Measured properties

Researchers measured ZrO2 and found that its band gap is 5.34 eV. Researchers measured AlAs (rounded value) and found that its band gap is 2.2 eV. Researchers measured CdS (F-43m, film, zincblende, chemical bath deposited) and found that its band gap is 2.45 eV. Researchers measured Cu2V2O7 (sonication-assisted sol-gel synthesis) and found that its band gap is 2.2 eV. Researchers measured SnS (indirect, infrared transmission, 77 K) and found that its band gap is 1.11 eV. Researchers measured GaSb (F-43m, sphalerite, 298 K) and found that its band gap is 0.67 eV. When Y4S3(Si2O7) (approximate) is measured, the band gap is 3.6 eV. When ZnO (direct) is measured, the band gap is 3.3 eV. When Ba4LaGe3SbSe13 is measured, the band gap is 1.5 eV. Researchers measured In0.49Ga0.51P (lattice-matched to GaAs) and found that its band gap is 1.86 eV. When MgO (Fm-3m, rock-salt, approximate) is measured, the band gap is 7.8 eV. Researchers measured PbS (approximate value) and found that its band gap is 0.38 eV. When Al2O3 (R-3c, α) is measured, the band gap is 8.3 eV. When SiC (P63mc, 6H, 4.2 K) is measured, the band gap is 3.02 eV. When Ag2Sr3Ge2S8 (cubic) is measured, the band gap is 2.62 eV. Researchers measured SrS (Fm-3m, NaCl type, indirect, X conduction band to Gamma valence band, 2 K) and found that its band gap is 4.32 eV. When ZnBi12O20 is measured, the band gap is 2.69 eV. When Cs2Ge4Se10 (monoclinic) is measured, the band gap is 2.41 eV. Researchers measured SnO2 (oxygen-deficient) and found that its band gap is 3.7 eV. Researchers measured TiO2 (298 K) and found that its band gap is 3.0 eV. Researchers measured Cs2TiBr6 (quasi-direct) and found that its band gap is 1.8 eV. Researchers measured RbGaGeS4 (orthorhombic) and found that its band gap is 3.26 eV. When HgIn2Te4 (defect chalcopyrite, 298 K) is measured, the band gap is 0.86 eV. Researchers measured RbI (Fm-3m, rock salt, mostly low-temperature values) and found that its band gap is 6.3 eV. Researchers measured CuFeS2 (I-42d, chalcopyrite, approximate, n-type) and found that its band gap is 0.5 eV. Researchers measured LiNbO3 and found that its band gap is 3.8 eV. Researchers measured GaAs (1.2e+18 carriers per cm³, p-type, heavily doped, direct, 297 K) and found that its band gap is 1.41 eV. Researchers measured Si (p-type) and found that its band gap is 1.12 eV. When CdAs2 (approximate value, crystalline) is measured, the band gap is 1.0 eV. Researchers measured ZnO (probably from optical gap) and found that its band gap is 3.2 eV. When Se (direct, approximate) is measured, the band gap is 1.8 eV. When PbTe (direct) is measured, the band gap is 0.31 eV.